Tl3AsS4 (along a) by measurement -> longitudinal speed of sound 2.15 km/s
Cu (isotropic medium value, 298 K) by measurement -> longitudinal speed of sound 4.69 km/s
Pb0.47Sn0.53Te (Fm-3m, NaCl type, along [110], 298 K) by measurement -> longitudinal speed of sound 3.29 km/s
B4C (ceramic, typical polycrystalline ceramic, density 2.52 g/cm3) by measurement -> longitudinal speed of sound 13.9 km/s
ScAlO3 (polycrystal, bulk density 4.15 g/cm3) by measurement -> longitudinal speed of sound 9.25 km/s
Gd3Ga5O12 (garnet, Hill average of single-crystal constants, adiabatic, 293 K) by measurement -> longitudinal speed of sound 6.4 km/s
Mg0.4Fe1.6SiO4 (Pnma, polycrystal, olivine structure, bulk density 4.17 g/cm3) by measurement -> longitudinal speed of sound 7.26 km/s
PbMoO4 (tetragonal, along [100], 293 K) by measurement -> longitudinal speed of sound 3.98 km/s